Experimental results

As measured, Ag (3d5/2, for Ag) is found to have a core-level binding energy of 367.9 eV. As measured, Cs7O (5p1/2, Cs outside clusters, for Cs) is found to have a core-level binding energy of 14 eV. As measured, Ba (N3, for Ba) is found to have a core-level binding energy of 180 eV. As measured, Al2O3 (R-3c, sapphire, 1s, for O) is found to have a core-level binding energy of 531.6 eV. C3N4 (powder, graphitic, N 1s, tertiary N-(C)3 nitrogen, contamination C 1s at 284.6 eV, for N) was studied experimentally, and its core-level binding energy equals 399.6 eV. As measured, RuO2 (P42/mnm, rutile, 1s, bulk oxygen, for O) is found to have a core-level binding energy of 529.5 eV. Al2O3 (film, Al 2p3/2, thin film on Cu(111), for Al) was studied experimentally, and its core-level binding energy equals 74.11 eV. As measured, CuO (powder, Cu 2p1/2, CuO component in Cu2O/CuO mixture, for Cu) is found to have a core-level binding energy of 953.8 eV. Tl2OsBr6 (4f7/2, for Tl) was studied experimentally, and its core-level binding energy equals 119.4 eV. As measured, U (5d3/2, for U) is found to have a core-level binding energy of 105 eV. Hf (4p3/2, for Hf) was studied experimentally, and its core-level binding energy equals 380.7 eV. As measured, FeO (2p1/2, for Fe) is found to have a core-level binding energy of 722.9 eV. As measured, CsI (4s1/2, for Cs) is found to have a core-level binding energy of 229.5 eV. As measured, Mo2C (3d5/2, for Mo) is found to have a core-level binding energy of 227.8 eV. Y0.50Ca0.50MnO3 (2p3/2, C 1s at 284.8 eV, for Mn) was studied experimentally, and its core-level binding energy equals 642 eV. As measured, YMnO3 (hexagonal, 2p3/2, C 1s at 284.8 eV, for Mn) is found to have a core-level binding energy of 642.1 eV. GaN (P63mc, film, wurtzite, 2p3/2, ultrathin printed film, for Ga) was studied experimentally, and its core-level binding energy equals 1118.1 eV. As measured, Pr (4p3/2, for Pr) is found to have a core-level binding energy of 218 eV. Ho (3d3/2, for Ho) was studied experimentally, and its core-level binding energy equals 1392 eV. As measured, Sm (4d3/2, for Sm) is found to have a core-level binding energy of 137 eV. As measured, Tl2O (4f7/2, C1s at 285.0 eV, for Tl) is found to have a core-level binding energy of 117.6 eV. As measured, MnO2 (film, 2p1/2, fitted component of mixed oxide on Mn-implanted Ti, for Mn) is found to have a core-level binding energy of 653.8 eV. Li2CO3 (film, 1s, component of mixed surface layer on Li, LiFSI electrolyte, for C) was studied experimentally, and its core-level binding energy equals 289.8 eV. Pm (4p1/2, for Pm) was studied experimentally, and its core-level binding energy equals 242 eV.